By experiment, one obtains for Ca3Si2O7 (kilchoanite, I2cm setting) a unit cell of a = 11.42 Å, b = 5.09 Å, c = 21.95 Å.
By experiment, one obtains for ZnIn2Se4 (tetragonal) a unit cell of a = 5.699 Å.